Measured properties

| compound | standard entropy [J/(mol K)], measured |
|---|---|
| WF4O (298 K) | 175 |
| CsOH (298 K) | 98.7 |
| BeBr2 (298 K) | 106.3 |
| NaI (cubic, 298 K) | 99 |